BaCO3 (orthorhombic) by measurement -> formation enthalpy -1201 kJ/mol
Ca2Al2(OH)10(H2O)2.5 (298 K) by measurement -> formation enthalpy -5277.6 kJ/mol
Hg2(NO3)2(H2O)2 by measurement -> formation enthalpy -866 kJ/mol
Ag2FeSnS4 (extrapolated from 452-538 K EMF data, 298 K) by measurement -> formation enthalpy -330.18 kJ/mol